Reported measurements

According to lab measurements, Ge0.05Se0.95 (amorphous) has a Young's modulus of 11.05 GPa.